- TiO2 (powder, commercial pigment): density (experimental) 3.88 g/cm³
- K2Hg3Ge2S8 (α, orthorhombic): density (experimental) 4.674 g/cm³
- Ni(OH)2 (P-3m1, theophrastite, calculated from X-ray cell): density (experimental) 3.95 g/cm³
- Fe2(SO4)3 (R-3, rhombohedral): density (experimental) 3.06 g/cm³
- Mn2Sb (tetragonal): density (experimental) 6.99 g/cm³
- Be3N2 (α, cubic, theoretical (X-ray) density): density (experimental) 2.7 g/cm³
- Co2SiO4 (Fd-3m, γ (spinel), 296 K): density (experimental) 5.173 g/cm³
- PuB: density (experimental) 14.1 g/cm³
- SiC (298 K): density (experimental) 3.217 g/cm³
- WC (polycrystal, sintered, binder-free): density (experimental) 15.7 g/cm³
- Rb3(AlSe2)3(GeSe2)7 (monoclinic, calculated from X-ray cell): density (experimental) 4.111 g/cm³
- GeSb4Te4 (trigonal, calculated from X-ray cell): density (experimental) 6.507 g/cm³
- Bi4Ti3O12: density (experimental) 7.8 g/cm³
- Co3Sn2S2 (rhombohedral): density (experimental) 7.23 g/cm³
- Cs4Sn2Te7 (monoclinic, calculated from lattice parameters): density (experimental) 4.64 g/cm³
- CsAuO (I-4, tetragonal, KAgO type, directly measured density): density (experimental) 7.26 g/cm³
- ZnIn2Te4 (I-4, direct experimental density, not x-ray): density (experimental) 5.82 g/cm³
- ZnCr2Se4 (Fd-3m, spinel): density (experimental) 5.49 g/cm³
- Pd2Sb (Cmc21, naldrettite, calculated from X-ray cell): density (experimental) 10.694 g/cm³
- Be (P63/mmc, hcp, X-ray density, 1273 K): density (experimental) 1.756 g/cm³
- Zn (specific gravity relative to water, 293 K): density (experimental) 7.14 g/cm³
- PbAlF3(OH)2 (P-1, artroeite): density (experimental) 5.47 g/cm³
- MnO(OH) (manganite, γ): density (experimental) 4.33 g/cm³
- AlO(OH) (γ, böhmite): density (experimental) 3 g/cm³
- CaMg2Bi2 (P-3m1, Al2CaSi2 type): density (experimental) 5.8 g/cm³
- SrGe0.76 (Immm, orthorhombic): density (experimental) 3.95 g/cm³
- Al4(SO4)(OH)10(H2O)5 (basaluminite): density (experimental) 2.12 g/cm³
- NdN (cubic): density (experimental) 7.7 g/cm³
- TaS2 (1s): density (experimental) 7.16 g/cm³
- Y2(SO4)3(H2O)8 (specific gravity): density (experimental) 2.558 g/cm³
- ZrN (fcc): density (experimental) 7.35 g/cm³
- NiSiF6(H2O)6 (298 K): density (experimental) 2.134 g/cm³